compound, source, elastic constant C33 [GPa]
"Na2Al2Si3O10(H2O)2 (natrolite, 298 K)", experimental, 138
"Co (P63/mmc, hcp)", experimental, 358.5
"MoSi2 (I4/mmm, C11b, 0 K values, 0 K)", experimental, 514
"Zn (hexagonal, 298 K)", experimental, 61.8
"H2O (hexagonal ice, 257 K)", experimental, 14.2
HIO3 (α), experimental, 42.9
"KAl3Si3O10(OH)2 (mica, monoclinic)", experimental, 54.9
LiNbO3 (constant electric field), experimental, 241.18
GaN (hexagonal), experimental, 398
"Sb (trigonal, 298 K)", experimental, 44.8
CdS (hexagonal (6mm)), experimental, 93.9
"Re (hexagonal, 298 K)", experimental, 683
"Re (adiabatic, 298 K)", experimental, 682.7
Al2O3 (300 K), experimental, 499.11
Bi (295 K), experimental, 38.2
Zn, experimental, 66
SiO2 (β-quartz), experimental, 110.4
"K2Pt(CN)4Br0.3(H2O)3 (first sound, protonated, tetragonal, 290 K)", experimental, 36.2
"KAlSi3O8 (monoclinic, unique axis along z)", experimental, 171
"Y (P63/mmc, hcp, 300 K)", experimental, 76.9
Al2SiO5 (andalusite), experimental, 380
BeO, experimental, 491.6
"H2O (ice, 200 K)", experimental, 15.5
"SbSI (polycrystal, polar axes aligned polycrystal, 273 K)", experimental, 10